Laboratory data

MnF2 (for F, along c) was studied experimentally, and its vacancy migration energy equals 0.8 eV.
KCl (cation vacancy, for K) was studied experimentally, and its vacancy migration energy equals 0.74 eV.
C (Fd-3m, diamond, irradiation-produced vacancies, migrating above 500 °C, for C) was studied experimentally, and its vacancy migration energy equals 2.3 eV.
NaCl (activation enthalpy for mobility, pure and SrCl2-doped, for Cl) was studied experimentally, and its vacancy migration energy equals 0.744 eV.
As measured, AgBr (Fm-3m, rocksalt, defect interactions neglected, for Ag) is found to have a vacancy migration energy of 0.34 eV.
As measured, W (bcc) is found to have a vacancy migration energy of 1.8 eV.
As measured, NaCl (approximate, migration enthalpy from conductivity and diffusion, for Cl) is found to have a vacancy migration energy of 0.86 eV.
As measured, Au is found to have a vacancy migration energy of 0.8 eV.
Pb was studied experimentally, and its vacancy migration energy equals 0.54 eV.
Fe (Im-3m, α (bcc), ferromagnetic) was studied experimentally, and its vacancy migration energy equals 0.55 eV.
As measured, Si (neutral vacancy, cryogenic temperatures, for Si) is found to have a vacancy migration energy of 0.45 eV.
As measured, Si (monovacancy) is found to have a vacancy migration energy of 0.33 eV.
Fe (α (bcc)) was studied experimentally, and its vacancy migration energy equals 0.55 eV.
Al was studied experimentally, and its vacancy migration energy equals 0.64 eV.
As measured, Fe (pure Fe, no hydrogen implanted, for Fe) is found to have a vacancy migration energy of 0.7 eV.
Fe (α) was studied experimentally, and its vacancy migration energy equals 0.55 eV.